{"formula": "UGaRu (P-62m, Fe2P type, broad maximum of resistivity, 70 to 80 K)", "source": "lab-measured", "resistivity [μΩ cm]": 272}
{"formula": "Fe (Im-3m, bcc, high-purity iron, 293 K)", "source": "lab-measured", "resistivity [μΩ cm]": 10.1}
{"formula": "Ta (bulk metal)", "source": "lab-measured", "resistivity [μΩ cm]": 13.5}
{"formula": "Al (film, annealed film, 298 K)", "source": "lab-measured", "resistivity [μΩ cm]": 2.71}
{"formula": "Ni4Mo (polycrystal, long-range ordered, fully ordered, slowly cooled at 1 C/min, 298 K)", "source": "lab-measured", "resistivity [μΩ cm]": 48}
{"formula": "NbN0.87 (298 K)", "source": "lab-measured", "resistivity [μΩ cm]": 62.4}
{"formula": "Al84V16 (icosahedral, rapidly quenched, 298 K)", "source": "lab-measured", "resistivity [μΩ cm]": 77}
{"formula": "Co0.76Ni0.24 (electrodeposited)", "source": "lab-measured", "resistivity [μΩ cm]": 11.6}
{"formula": "Zn (conductivity, low frequency, 298 K)", "source": "lab-measured", "resistivity [μΩ cm]": 5.75}
{"formula": "Al (ideal part, residual resistivity subtracted, corrected for thermal expansion, 100 K)", "source": "lab-measured", "resistivity [μΩ cm]": 0.4401}
{"formula": "Cu (Fm-3m, fcc)", "source": "lab-measured", "resistivity [μΩ cm]": 1.6}
{"formula": "Cr (925 K)", "source": "lab-measured", "resistivity [μΩ cm]": 47}
{"formula": "MoSi2 (I4/mmm, tetragonal, MoSi2 type, along [110], 298 K)", "source": "lab-measured", "resistivity [μΩ cm]": 16.9}
{"formula": "Sn (β, 293 K)", "source": "lab-measured", "resistivity [μΩ cm]": 12.6}
{"formula": "Au (residual resistivity subtracted, 295 K)", "source": "lab-measured", "resistivity [μΩ cm]": 2.2}
{"formula": "Cd (hexagonal, mean over crystal directions, 273 K)", "source": "lab-measured", "resistivity [μΩ cm]": 6.73}